Table 9. Bandgap of some solids
Material	Eg (eV)
EuFBiS₂	0
KEuSiS₄	1.72
europous oxide (EuO)	1.12
EuRu₄Sb₁₂	0